As measured, Pd0.472Cu0.528 (annealed and quenched; composition converted from weight percent) is found to have a resistivity of 35 μΩ cm. Al (film, interconnect layer) was studied experimentally, and its resistivity equals 2.8 μΩ cm. Ru (hcp, 293 K) was studied experimentally, and its resistivity equals 7.3 μΩ cm. La1.8Sr0.2CuO4 (in the basal plane, 300 K) was studied experimentally, and its resistivity equals 400 μΩ cm. Ho (at normal temperature, along a) was studied experimentally, and its resistivity equals 101.2 μΩ cm. Cr (Im-3m, bcc, 873 K) was studied experimentally, and its resistivity equals 40 μΩ cm. As measured, Pt (film, lowest reported thin-film value, 295 K) is found to have a resistivity of 10.2 μΩ cm. Al (Fm-3m, fcc, 293 K) was studied experimentally, and its resistivity equals 2.78 μΩ cm.